Reported measurements

Researchers measured KCl and found that its Schottky defect formation energy is 2.6 eV.
When RbBr (Fm-3m, NaCl structure) is measured, the Schottky defect formation energy is 2.14 eV.
When PbCl2 is measured, the Schottky defect formation energy is 1.5 eV.
When LiF (per vacancy pair) is measured, the Schottky defect formation energy is 2.34 eV.
When KBr (683 to 953 K) is measured, the Schottky defect formation energy is 2.4 eV.
Researchers measured KCl (Fm-3m, NaCl structure, enthalpy) and found that its Schottky defect formation energy is 2.5 eV.
Researchers measured KBr and found that its Schottky defect formation energy is 2.33 eV.
When LiCl (vacancy pair) is measured, the Schottky defect formation energy is 2.12 eV.